Laboratory data

Ca2B5O8(OH)2Cl (P1, at 589 nm, parahilgardite, least principal value) by measurement -> refractive index 1.63
Na0.935Ca0.045K0.02Al1.045Si2.955O8 (at 589 nm, albite, natural, middle principal value) by measurement -> refractive index 1.5327
KMnO4 (at 589 nm, orthorhombic, anisotropic crystal, 298 K) by measurement -> refractive index 1.59
PbB4O7 (at 589 nm, middle principal value) by measurement -> refractive index 1.934
SrTiO3 (cubic perovskite) by measurement -> refractive index 2.38
FeCO3 (at 589 nm, siderite, in the basal plane) by measurement -> refractive index 1.873
FeAl2(PO4)2(OH)3(H2O)5 (P-1, at 589 nm, ferrivauxite, least principal value) by measurement -> refractive index 1.589
MnTe (measured between 8 and 14 um, light propagating along c, in the basal plane) by measurement -> refractive index 3.24